formula & method & unit cell \\
\hline
CdTe (film, before CdCl2 activation, strained film) & experiment & a = 6.5 Å \\
CaPd3O4 (Pm-3n, powder, NaxPt3O4 type) & experiment & a = 5.75 Å \\
SiC (R3m, 84R) & experiment & a = 3.08 Å, c = 211.4 Å \\
Cu2(OH)3Cl (hexagonal) & experiment & a = 13.68 Å, c = 13.98 Å \\
Ca2Al(OH)6Cl(H2O)2 (R-3c, Friedel's salt, R-3c) & experiment & a = 5.72 Å, c = 46.69 Å \\
Zr5Ge3 (P63/mcm, D8_8) & experiment & a = 8.03 Å, c = 5.59 Å \\
CsAg3S2 (KCu3S2 type) & experiment & a = 16.17 Å, c = 8.93 Å \\
Fe23Lu6 (cubic) & experiment & a = 12.01 Å \\
SiC (27R) & experiment & a = 3.08 Å, c = 68 Å \\
Zn (P63/mmc, hcp, 298 K) & experiment & a = 2.66 Å, c = 4.94 Å \\
KAlSi3O8 (sanidine) & experiment & a = 8.6 Å, b = 13.03 Å, c = 7.18 Å \\
Sr5Ta4O15 (Ba5Ta4O15 type) & experiment & a = 5.67 Å, c = 11.42 Å \\
BaGa2GeSe6 (trigonal) & experiment & c = 9.09 Å \\
LaTl3 (A3) & experiment & a = 3.45 Å, c = 5.52 Å \\
Rb2LiFeF6 (Fm-3m, elpasolite, metastable high-pressure phase) & experiment & a = 8.24 Å \\
CuGaSnS4 (F-43m, film, sphalerite, cubic sphalerite subcell, spray pyrolysis) & experiment & a = 5.35 Å \\
CoAsS (alloclasite) & experiment & a = 4.66 Å, c = 3.41 Å \\
BaZrO3 (cubic) & experiment & a = 4.19 Å \\
NaNd9(GeO4)6O2 (P63/m, apatite, 293 K) & experiment & a = 9.78 Å, c = 7.08 Å \\
Ba(La0.5Pa0.5)O3 ((NH4)3FeF6 type ordered perovskite) & experiment & a = 8.88 Å \\
Zn2GaSe3Cl (cubic) & experiment & a = 5.59 Å \\
AuSn (δ) & experiment & a = 4.32 Å, c = 5.52 Å \\
KAlSiO4 (kalsilite, 298 K) & experiment & c = 8.7 Å \\
Ti1.198S2 (P63mc, 12-layer hexagonal) & experiment & a = 3.43 Å, c = 34.38 Å \\
LiCN (orthorhombic) & experiment & a = 3.73 Å, b = 6.52 Å, c = 8.73 Å \\
BaSO4 (oP24) & experiment & a = 8.88 Å \\
TlSn2F5 (orthorhombic) & experiment & a = 13.92 Å, b = 7.11 Å, c = 6.38 Å \\
Co(ClO4)2(H2O)6 (H4_11 type) & experiment & a = 15.55 Å, c = 5.21 Å \\
TmFeO3 (orthorhombic perovskite) & experiment & a = 5.25 Å, b = 5.58 Å, c = 7.58 Å \\
Sn3(OH)2OSO4 (orthorhombic) & experiment & a = 4.98 Å \\
GaSe (ε) & experiment & a = 3.74 Å \\
MgO (Fm-3m, powder, periclase, from nitrate calcined at 700 C, 90 nm crystallites) & experiment & a = 4.21 Å \\